Measured properties

Q: What bond length has been measured for XeAsF7 (terminal Xe-F in XeF+ AsF6- salt, for Xe-F)?
A: 1.87 Å.

Q: What bond length has been measured for Na(NH3)2.3C26.9 (stage-2 graphite intercalation compound, for C-C)?
A: 1.4264 Å.